## Al2O3 (ceramic, 99.9% purity, 293 K)
Measured results
density: 3.96 g/cm³

## PbZn(VO4)(OH) (descloizite, from specific gravity)
Measured results
density: 6.2 g/cm³

## Ni6Fe2(CO3)(OH)16(H2O)4 (reevesite, from X-ray cell)
Measured results
density: 2.89 g/cm³

## ZnFe4(SO4)6(OH)2(H2O)18 (P-1, zincocopiapite)
Measured results
density: 2.181 g/cm³

## LaIn3S6 (Pbam, orthorhombic, directly measured density)
Measured results
density: 4.1 g/cm³

## Pt0.861Cu0.139
Measured results
density: 20.3 g/cm³

## PuIn3 (Pm-3m, partially ordered AuCu3 type)
Measured results
density: 9.9 g/cm³

## Ag (printed as specific gravity)
Measured results
density: 10.5 g/cm³